Laboratory data

- Sb2S3 (Pnma, at 400 nm, stibnite, R2, higher of the two polarised reflectances): reflectance (measured) 55 %
- Mn7SiO12 (braunite, white light (3050 K source), relative to pyrite 54.5%, mean over orientations, 298 K): reflectance (measured) 19 %
- Cr (at 589 nm, largest of several measurements, 300 K): reflectance (measured) 57 %
- FeS2 (at 650 nm, pyrite, natural mineral): reflectance (measured) 56 %